Table 9. Energy gap of some solids
Material	E_g (eV)
Zr₂Fe	0
CuFeS₂	0.53